Reported measurements

Mn (I-43m, α) | measured | standard entropy 31.8 J/(mol K)
TiCl2 (298 K) | measured | standard entropy 87.45 J/(mol K)
MgO (microcrystalline, 298 K) | measured | standard entropy 26.95 J/(mol K)
Mg3(PO4)2 (farringtonite, 298 K) | measured | standard entropy 189.2 J/(mol K)
CsCl (298 K) | measured | standard entropy 101.2 J/(mol K)
Mo (Im-3m, bcc, 298 K) | measured | standard entropy 28.58 J/(mol K)
Nd (P63/mmc, approximately A3 (hexagonal), 298 K) | measured | standard entropy 73.7 J/(mol K)
CaMg3(CO3)4 (huntite, 298.15 K) | measured | standard entropy 299.5 J/(mol K)
LiNO3 (hexagonal, 298 K) | measured | standard entropy 88.7 J/(mol K)
KAlSi3O8 (microcline, 298.15 K) | measured | standard entropy 214.15 J/(mol K)
Os (P63/mmc, hcp, 298 K) | measured | standard entropy 32.6 J/(mol K)
ZrO2 (α, 298 K) | measured | standard entropy 50.71 J/(mol K)